Experimental results

ZnPS3 (monoclinic) by measurement -> unit cell c = 6.73 Å
Fe2B (tetragonal) by measurement -> unit cell a = 5.132 Å
PbAl3(PO4)2(OH)5(H2O) (R-3m, plumbogummite) by measurement -> unit cell a = 7.018 Å
K (Im-3m, bcc, 293 K) by measurement -> unit cell a = 5.328 Å
MnSi1.7326 (Nowotny chimney ladder, incommensurate composite structure) by measurement -> unit cell a = 5.524 Å
Sn (tetragonal) by measurement -> unit cell a = 5.819 Å, c = 3.175 Å
NaCaPO4 (hexagonal) by measurement -> unit cell a = 10.55 Å, c = 5.77 Å
Ca3UO6 (monoclinic) by measurement -> unit cell a = 5.728 Å, b = 5.956 Å, c = 8.298 Å
Ge7SnSb2Te7Se4 (rhombohedral, hexagonal setting) by measurement -> unit cell a = 4.181 Å
Mg2Dy8Si6O26 (apatite) by measurement -> unit cell a = 9.31 Å, c = 6.69 Å
Fe3O3.9F0.1 (Fd-3m, spinel) by measurement -> unit cell a = 8.404 Å
Sr2IrO4 (I41/acd, tetragonal, 13 K) by measurement -> unit cell a = 5.485 Å, c = 25.804 Å
Tl2Ba2Ca2Cu3O10 (I4/mmm, Tl2223, oxygen content 10-δ) by measurement -> unit cell a = 3.85 Å, c = 35.88 Å
NaNbO3 (P, monoclinic) by measurement -> unit cell a = 5.51 Å, b = 5.572 Å, c = 15.518 Å
Ce3Br(SiS4)2 (monoclinic) by measurement -> unit cell c = 10.934 Å
KAlSi3O8 (sanidine (monoclinic, disordered)) by measurement -> unit cell a = 8.56 Å, b = 13.03 Å, c = 7.18 Å
CsZnMoO3F3 (Fd-3m, defect pyrochlore) by measurement -> unit cell a = 10.39 Å
TiSi2 (C49, ZrSi2 type) by measurement -> unit cell a = 3.62 Å, b = 13.76 Å, c = 3.61 Å
B18H22 (iso-B18H22, monoclinic) by measurement -> unit cell a = 9.199 Å, b = 13.18 Å, c = 12.515 Å
GaN by measurement -> unit cell a = 3.188 Å, c = 5.185 Å
BaS (Fm-3m, rock-salt (B1)) by measurement -> unit cell a = 6.363 Å
Ag2MoO4 (Fd-3m, spinel (H1_1)) by measurement -> unit cell a = 9.312 Å
ZrSiO4 (I41/amd, zircon) by measurement -> unit cell c = 6.015 Å
Mn2Sm8(SiO4)6O2 (P63/m, apatite) by measurement -> unit cell a = 9.42 Å, c = 6.85 Å